Reported measurements

Researchers measured YBa2Cu3O7 (zero resistance) and found that its superconducting temperature is 83 K.
Researchers measured Tl0.5Pb0.5Sr2Ca2Cu3O9 (P4/mmm, maximum value) and found that its superconducting temperature is 120 K.
Researchers measured Nb3Ge (CVD sample, disordered by irradiation to 3.4e19 n/cm2) and found that its superconducting temperature is 4.4 K.
When In (tetragonal) is measured, the superconducting temperature is 3.37 K.